Laboratory data

ZrSi (B27 orthorhombic) | measured | unit cell a = 6.97 Å, b = 3.78 Å, c = 5.3 Å